Measured properties

composition	resistivity (experimental) [μΩ cm]
SrCrO3 (perovskite, 300 K)	400
Cu (Fm-3m, fcc)	1.75
Al (polycrystal, 99.5% pure, soft-annealed wire, 293 K)	2.825
Pd (temperature-dependent part, residual resistivity subtracted, 90 K)	2.17
Co67Ni3Fe4Mo2B12Si12 (amorphous)	136
Ir (fcc, 273 K)	4.78
Fe0.562Ni0.438 (45 wt% Ni)	40
Al (99.992% Al (AA 1199))	2.7
Ta (350 K)	15.82
In (ideal, residual resistivity subtracted, 273 K)	8
Y (hexagonal)	52.6
La1.8Sr0.2CuO4 (ceramic, sintered, combustion-derived powder, 298 K)	1000
Fe (Im-3m, polycrystal, bcc, high-purity vacuum-melted iron, 589 K)	31.75
Os	11
Nb (bcc)	14.4
Al (99.5% commercial purity)	2.86
Al (conductivity, 298 K)	2.63
Au (295 K)	2.23
Cd (hexagonal, along c, 293 K)	8.3
Fe (pure, electrolytic, 288 K)	10
Ti0.9894Al0.0106 (hcp, 273 K)	55.9
Fe (99.9% pure, 293 K)	10
Au (conductivity, pure, 673 K)	5.81
Fe (500 K)	24.2